What is the energy gap of HgGa2S4? It is around 2.84 eV. What is the energy gap of Hg3TaF6? It has none, as it is a metal.